CsPb2Bi3Te7 (orthorhombic, 170 K) | experimental | unit cell a = 4.41 Å, b = 32.8 Å, c = 12.67 Å
NaCa2Mg5Si7AlO22F2 (fluoredenite) | experimental | unit cell a = 9.85 Å, b = 18 Å, c = 5.28 Å
ZrFeSi (Co2Si type) | experimental | unit cell a = 6.41 Å, b = 3.94 Å, c = 7.2 Å
Nb2O5 (B, ζ-monoclinic) | experimental | unit cell a = 12.73 Å